Reported measurements

composition, source, diffusion prefactor D0 [cm²/s]
"KCl (saturation value, fully associated complexes, for Pb, 502 to 747 K)", lab-measured, 0.001
"Fe (α, bcc, for N)", lab-measured, 0.003